Reported measurements

composition, source, refractive index
"In2(SO4)3(H2O)5 (at 589 nm, greatest principal value)", experimental, 1.53
"C (Fd-3m, at 2500 nm, diamond, type IIa)", experimental, 2.382
"(CaO)3(Al2O3)(CaSO4)3(H2O)31 (at 589 nm, in the basal plane)", experimental, 1.464
"CaMg(CO3)2 (at 535 nm, dolomite, natural crystal, in the basal plane)", experimental, 1.6965
"Zn2SiO4 (at 589 nm, γ, greatest principal value)", experimental, 1.703
Li (at 633 nm), experimental, 0.221
"(UO2SO4)2(H2SO4)(H2O)5 (Pnnm, least principal value)", experimental, 1.555
"SrSO4 (orthorhombic, single value listed)", experimental, 1.622
Sm(NO3)3(H2O)6 (at 589 nm), experimental, 1.55
"GeO2 (at 589 nm, cation coordination 4, mean if anisotropic)", experimental, 1.708
Ag (at 1550 nm), experimental, 0.514
"Al2SiO4F2 (at 589 nm, topaz, greatest principal value, 298 K)", experimental, 1.627
"Ca7(SiO4)2(PO4)2 (at 589 nm, nagelschmidtite, α, natural, near ideal composition, in the basal plane)", experimental, 1.68
"Na3ScF6 (P21/c, at 589 nm, β, in the basal plane)", experimental, 1.368
Al4Si4O10(OH)8 (kaolinite), experimental, 1.57
"CaF2 (Fm-3m, at 600 nm, fluorite)", experimental, 1.431
"KAlSi3O8 (at 589 nm, monoclinic K-feldspar, middle principal value)", experimental, 1.521
KH2PO4 (in the basal plane), experimental, 1.513
"MgCO3 (at 589 nm, trigonal, in the basal plane, 298 K)", experimental, 1.717
InSb (at 8000 nm), experimental, 3.99
"Ca3Mg3(UO2)2(CO3)6(OH)4(H2O)18 (at 589 nm, rabbittite, least principal value)", experimental, 1.502
"Nd0.05Gd0.95Al3(BO3)4 (at 436.8 nm, in the basal plane)", experimental, 1.7921
"BaTiO3 (at 633 nm, in the basal plane)", experimental, 2.39
"KClO3 (at 589 nm, monoclinic, middle principal value, 298 K)", experimental, 1.517